Experimental results

## AgCl (square of refractive index)
Measured results
electronic permittivity: 4

## SrTiO3 (square of refractive index)
Measured results
electronic permittivity: 6.2

## InAs (5.3e+18 carriers per cm³, n-type, from zero-field plasma reflection)
Measured results
electronic permittivity: 12.6

## Ga2O3 (β)
Measured results
electronic permittivity: 3.9

## CsI (square of refractive index, labelled sodium D line)
Measured results
electronic permittivity: 3.21

## KMnF3
Measured results
electronic permittivity: 2.07

## RbF
Measured results
electronic permittivity: 1.96

## ZrO2
Measured results
electronic permittivity: 4.84

## Cu2ZnSnS4 (Sellmeier extrapolation to infinite wavelength)
Measured results
electronic permittivity: 6.95

## Y3Ga5O12 (Ia-3d, garnet)
Measured results
electronic permittivity: 3.72

## Ge (Fd-3m, diamond)
Measured results
electronic permittivity: 16.2

## RbI (square of refractive index)
Measured results
electronic permittivity: 2.63

## LiF (square of refractive index)
Measured results
electronic permittivity: 1.9

## ZnS (cubic, 298 K)
Measured results
electronic permittivity: 5.1

## CuCl (γ, 298 K)
Measured results
electronic permittivity: 3.61

## CdGa2Se4 (in the basal plane)
Measured results
electronic permittivity: 6.7